Reported measurements

According to lab measurements, Ba(UO2)6O4(OH)6(H2O)8 (at 589 nm, billietite, least principal value) has a refractive index of 1.76.
In the laboratory, MgO (film, at 220 nm) shows a refractive index of 1.85.
According to lab measurements, Fe2SiO4 (at 589 nm, olivine, greatest principal value) has a refractive index of 1.886.
In the laboratory, MgRb2(SO4)2(H2O)6 (at 589 nm, middle principal value, 298 K) shows a refractive index of 1.4689.
In the laboratory, Rb2Mg(CrO4)2(H2O)6 (at 589 nm, least principal value) shows a refractive index of 1.6217.
According to lab measurements, BaF2 (at 5000 nm) has a refractive index of 1.451.
In the laboratory, Ca3Fe4(AsO4)4(OH)6(H2O)3 (at 589 nm, arseniosiderite) shows a refractive index of 1.898.
According to lab measurements, SiC (at 589 nm, hexagonal (moissanite), in the basal plane) has a refractive index of 2.648.
In the laboratory, SbSBr (at 570 nm, along c) shows a refractive index of 4.01.
In the laboratory, Na2S2O3(H2O)5 (at 589 nm, least principal value, 298 K) shows a refractive index of 1.489.
In the laboratory, SiO2 (P42/mnm, at 589 nm, stishovite, along c, 293 K) shows a refractive index of 1.826.
According to lab measurements, Ge (Fd-3m, at 3000 nm, diamond) has a refractive index of 4.045.
In the laboratory, H2O (at 2600 nm, ice, 150 K) shows a refractive index of 1.16.
According to lab measurements, Ca2Ni(AsO4)2(H2O)2 (at 589 nm, least principal value) has a refractive index of 1.715.
In the laboratory, Al2Si2O5(OH)4 (kaolin, mean index) shows a refractive index of 1.57.
In the laboratory, LiNbO3 (at 600 nm, rhombohedral perovskite, in the basal plane, 298 K) shows a refractive index of 2.297.